Laboratory data

Ni (Fm-3m, fcc, along [100]) by measurement -> saturation magnetostriction -49 10⁻⁶
MnFe2O4 (polycrystal, 298 K) by measurement -> saturation magnetostriction -5 10⁻⁶
Yb3Fe5O12 (garnet, along [100], 298 K) by measurement -> saturation magnetostriction 1.4 10⁻⁶
Ni0.588Fe0.412 (60 wt% Ni, along [111]) by measurement -> saturation magnetostriction 22 10⁻⁶
Ni0.34Zn0.66Fe2O4 (ceramic) by measurement -> saturation magnetostriction -4 10⁻⁶
Ni (along [100], 298 K) by measurement -> saturation magnetostriction -45.9 10⁻⁶
Ni94.4Co0.5Mo5.0 (polycrystal, 290 K) by measurement -> saturation magnetostriction -3.5 10⁻⁶
Fe4N (Pm-3m, γ', approximate) by measurement -> saturation magnetostriction -100 10⁻⁶
Dy (strain along c, field along a, along c, 20 K) by measurement -> saturation magnetostriction 300 10⁻⁶
Er3Fe5O12 (garnet, along [100], 298 K) by measurement -> saturation magnetostriction 2 10⁻⁶
Fe4N by measurement -> saturation magnetostriction -143 10⁻⁶
Fe0.959Ge0.041 (along [100], 77 K) by measurement -> saturation magnetostriction 22 10⁻⁶